- PbFe12O19 (P63/mmc, magnetoplumbite (M-type), K1, uniaxial, easy axis c, 293 K): magnetic anisotropy constant (experimental) 0.22 MJ/m³
- YCo4B (4 K): magnetic anisotropy constant (experimental) -0.4 MJ/m³
- Co (P63/mmc, hcp, 300 K): magnetic anisotropy constant (experimental) 0.53 MJ/m³
- BaZnFe17O27 (W-type, K1, 293 K): magnetic anisotropy constant (experimental) 0.24 MJ/m³